Values from experiment

composition & method & activation energy of ionic conduction [eV] \\
\hline
Ce0.8Sm0.2O1.9 (Fm-3m, ceramic, fluorite, for O) & experiment & 0.87 \\
LiBr (extrinsic, low-temperature range, 303 to 573 K) & experiment & 0.56 \\
H3Sb3P2O14(H2O)10 (proton conduction, hydrated, for H) & experiment & 0.33 \\
SrBi2Ta1.6W0.4O9 (ceramic, intrinsic region, for O, 573 to 973 K) & experiment & 1.74 \\
(ZrO2)0.854(Nd2O3)0.146 (total conductivity in air, for O, 973 to 1673 K) & experiment & 1.08 \\
BaCl2 (powder, 583 to 1033 K) & experiment & 0.43 \\
NaBr (intrinsic) & experiment & 1.78 \\
LiPO3 (amorphous, glass, for Li) & experiment & 0.7 \\
GeO2 (1223 to 1353 K) & experiment & 1.41 \\
NH4H2PO4 (SO4 doped, for H) & experiment & 0.47 \\
Li3N (ceramic, sintered, for Li) & experiment & 0.29 \\
NaBr (extrinsic, low-temperature range, 523 to 673 K) & experiment & 0.7988 \\
LiFePO4 (nominally pure, for Li, along c) & experiment & 0.62 \\
Ag2GeS3 (amorphous, melt-quenched glass, for Ag) & experiment & 0.327 \\
PbSnF4 (polycrystal, β, above the inflection at 435-475 K, from σT Arrhenius plot, for F) & experiment & 0.2 \\
(ZrO2)0.92(Yb2O3)0.08 (from conductivity in air, for O, 1073 to 1573 K) & experiment & 0.74 \\
(ZrO2)0.9(Sc2O3)0.1 (Fm-3m, fluorite, for O) & experiment & 0.65 \\
(ZrO2)0.92(Y2O3)0.08 (cubic fluorite, extrinsic, 8 mol% Y2O3 doped, for O) & experiment & 0.79 \\
Na2CoP1.5As0.5O7 (for Na) & experiment & 0.56 \\
Ca0.15Zr0.85O1.85 (Fm-3m, cubic fluorite, approximate, typical value for lime-stabilized zirconia, for O) & experiment & 1.3 \\
Sr8Nd2(PO4)4(SiO4)2F2 (ceramic, apatite, from Arrhenius plot of sigma*T, sintered 72-83% dense, for F) & experiment & 0.91 \\
CuI (β, for Cu) & experiment & 1.1 \\
Ba0.55La0.45F2.45 (for F) & experiment & 0.57 \\
Na2Zr2SiP2O12 (R-3c, NASICON, rhombohedral, for Na, 573 K) & experiment & 0.28 \\